Al was studied experimentally, and its Young's modulus equals 75 GPa.